Experimental results

Experiments find that Pb(Mg0.2233Nb0.4467Ti0.33)O3 ([001]-poled, multidomain, macroscopic 4mm, 298 K) has a piezoelectric coefficient e15 of 10 C/m².
Experiments find that Pb(Zr0.54Ti0.46)O3 (ceramic, poled, derived from measured d and compliances, 298 K) has a piezoelectric coefficient e15 of 9.8 C/m².
Experiments find that LiGaO2 (orthorhombic) has a piezoelectric coefficient e15 of -0.28 C/m².
Experiment gives CdSe (P63mc, wurtzite) a piezoelectric coefficient e15 of -0.14 C/m².
Experiments find that BaTiO3 (transversely isotropic constant set, poling along 3) has a piezoelectric coefficient e15 of 12 C/m².
Experiment gives AlN a piezoelectric coefficient e15 of -0.48 C/m².